[measured] MnTeO3 (orthorhombic high-pressure form, MnSeO3 type): unit cell = a = 6.14 Å, b = 7.79 Å, c = 5.44 Å
[measured] BaNa0.5I0.5O3 (perovskite, pseudocubic subcell, cube root of volume per formula unit): unit cell = a = 4.17 Å
[measured] Tb (orthorhombic, low-temperature form, below 220 K): unit cell = a = 3.59 Å, b = 6.26 Å, c = 5.71 Å
[measured] NiSe1.07 (P63/mmc, powder, NiAs type, 293 K): unit cell = a = 3.65 Å, c = 5.34 Å
[measured] Bi2Sr2CuO6 (I4/mmm): unit cell = c = 24.4 Å
[measured] CeNi5 (P6/mmm, Zn5Ca type): unit cell = a = 4.87 Å, c = 4 Å
[measured] CoTiSn (F-43m, C1_b half-Heusler, 298 K): unit cell = a = 6 Å
[measured] Tm2Ni10B5 (298 K): unit cell = a = 17.54 Å, b = 8.96 Å, c = 9.44 Å
[measured] Al2Pu (Fd-3m, MgCu2 type, Pu-rich): unit cell = a = 7.84 Å
[measured] NiAg4(P3O9)2(H2O)6: unit cell = a = 9.21 Å, b = 8.05 Å, c = 6.84 Å
[measured] ZnP2 (α, tetragonal, 300 K): unit cell = a = 5.08 Å
[measured] PuOI (P4/nmm, PbFCl type): unit cell = a = 4.04 Å, c = 9.17 Å
[measured] LiYF4: unit cell = a = 5.17 Å
[measured] Tm2NiRuO6 (double perovskite): unit cell = a = 5.23 Å, b = 5.66 Å, c = 7.52 Å
[measured] SrFe10.8Co0.6Ti0.6O19 (P63/mmc, powder, M-type hexaferrite): unit cell = a = 5.88 Å, c = 23.02 Å
[measured] Pd5Sb3 (P63/mmc, Ni2In type, 660 °C phase): unit cell = a = 4.45 Å, c = 5.83 Å